Reported measurements

Experiments find that Nb (bcc) has a Debye temperature of 265 K.

Experiment gives KI (Fm-3m, rocksalt, low-temperature limit, calorimetric) a Debye temperature of 132 K.

Experiments find that FeCl2 (effective value, from Fe-57 second-order Doppler shift) has a Debye temperature of 200 K.

Experiments find that KCl (mean value fitted over temperature range, calorimetric, 23 to 550 K) has a Debye temperature of 230 K.